compound & method & elastic constant C23 [GPa] \\
\hline
NaAlSi2O6 (jadeite, 298 K) & experiment & 82 \\
Gd2(MoO4)3 & experiment & 27.2 \\